Measured properties

According to lab measurements, SrBi2Nb2O9 (ceramic, temperature of permittivity maximum) has a ferroelectric Curie temperature of 365 °C. In the laboratory, Ba0.75Sr0.25TiO3 (ceramic) shows a ferroelectric Curie temperature of 55 °C. According to lab measurements, Pb0.95La0.05Zr0.65Ti0.35O3 (ceramic, PLZT 5/65/35, nominal composition) has a ferroelectric Curie temperature of 250 °C. According to lab measurements, Bi3TiTaO9 (layer-structure oxide, ferroelectricity marked uncertain) has a ferroelectric Curie temperature of 870 °C. In the laboratory, PbZr0.53Ti0.47O3 (ceramic) shows a ferroelectric Curie temperature of 400 °C. According to lab measurements, Na0.873K0.027Ba0.1Nb0.855Sb0.045Ti0.1O3 (ceramic) has a ferroelectric Curie temperature of 120 °C. In the laboratory, Pb(Mg0.3333Nb0.6667)0.142Zr0.416Ti0.442O3 (ceramic, perovskite) shows a ferroelectric Curie temperature of 328 °C. According to lab measurements, Pb0.91La0.09Zr0.65Ti0.35O3 (ceramic) has a ferroelectric Curie temperature of 80 °C. According to lab measurements, K0.475Na0.475Li0.05NbO3 (tetragonal to cubic transition, from permittivity) has a ferroelectric Curie temperature of 426 °C. According to lab measurements, Na0.25K0.25Bi0.5TiO3 (ceramic, perovskite) has a ferroelectric Curie temperature of 320 °C. According to lab measurements, Ba0.95Ca0.05Ti0.95Sn0.05O3 (ceramic) has a ferroelectric Curie temperature of 55 °C. In the laboratory, KNbO3 (to tetragonal P4mm) shows a ferroelectric Curie temperature of 410 °C. In the laboratory, KNbO3 (cubic to tetragonal, on cooling) shows a ferroelectric Curie temperature of 407 °C. According to lab measurements, NaNO2 has a ferroelectric Curie temperature of 165 °C. In the laboratory, SrBi2Ta2O9 (Aurivillius) shows a ferroelectric Curie temperature of 335 °C. According to lab measurements, LiNbO3 (R3c, near-stoichiometric composition) has a ferroelectric Curie temperature of 1206 °C.